Laboratory data

When NaCrSi2O6 (C2/c, ureyite, non-bridging, synthetic, almost pure, for Si-O) is measured, the bond length is 1.606 Å.